## Rb (atomisation enthalpy at 298 K, from the element's standard state, 298 K)
Experimental results
cohesive energy: 82 kJ/mol

## Rh (enthalpy of atomisation, 298 K)
Experimental results
cohesive energy: 577 kJ/mol

## Fe (heat of atomisation)
Experimental results
cohesive energy: 398 kJ/mol

## Pt (heat of atomisation)
Experimental results
cohesive energy: 565 kJ/mol

## Ni (atomization enthalpy at 298 K, 298 K)
Experimental results
cohesive energy: 430 kJ/mol

## Ta (standard atomisation enthalpy at 298 K, 298.15 K)
Experimental results
cohesive energy: 774 kJ/mol

## Ge (standard enthalpy of atomization)
Experimental results
cohesive energy: 372 kJ/mol

## Ca (standard enthalpy of atomization)
Experimental results
cohesive energy: 177 kJ/mol

## Tl (enthalpy of atomization at 298 K, 298 K)
Experimental results
cohesive energy: 186 kJ/mol

## V (sublimation enthalpy at 298 K, 298 K)
Experimental results
cohesive energy: 516 kJ/mol

## Cs (sublimation enthalpy to atoms)
Experimental results
cohesive energy: 76 kJ/mol

## Be (sublimation enthalpy to atoms at 298 K, 298 K)
Experimental results
cohesive energy: 324 kJ/mol

## Cs (heat of atomisation)
Experimental results
cohesive energy: 76 kJ/mol

## Cu (sublimation enthalpy at 25 C, 298 K)
Experimental results
cohesive energy: 340 kJ/mol

## Zr (enthalpy of atomisation at 298 K, 298 K)
Experimental results
cohesive energy: 609 kJ/mol

## Lu (atomisation enthalpy)
Experimental results
cohesive energy: 428 kJ/mol

## U (atomisation enthalpy at 298 K from standard-state element, 298 K)
Experimental results
cohesive energy: 533 kJ/mol

## Ge (sublimation enthalpy to monatomic gas at 298 K, 298 K)
Experimental results
cohesive energy: 380 kJ/mol

## LiCl (atomisation enthalpy at 298 K, 298.15 K)
Experimental results
cohesive energy: 690 kJ/mol

## Na (atomization enthalpy)
Experimental results
cohesive energy: 107 kJ/mol

## Pd (standard enthalpy of atomization, 298 K)
Experimental results
cohesive energy: 377 kJ/mol

## Au (sublimation enthalpy at 298 K, 298 K)
Experimental results
cohesive energy: 379 kJ/mol

## Si (atomisation enthalpy at 298 K, from the element's standard state, 298 K)
Experimental results
cohesive energy: 450 kJ/mol

## Sn (atomisation enthalpy at 298 K, 298 K)
Experimental results
cohesive energy: 301 kJ/mol